[experimental] Cd0.5Zn0.5Te (CdTe-like mode, 300 K): zone-centre TO phonon = 152 cm⁻¹